NaFe3B3Al6Si6O27(OH)3F (schorl (tourmaline)) | experimental | elastic constant C13 53 GPa
Co2SiO4 (500 K) | experimental | elastic constant C13 102 GPa